Experimental results

As measured, Au (Fm-3m, fcc, sublimation enthalpy at 298 K, 298 K) is found to have a cohesive energy of 366.1 kJ/mol.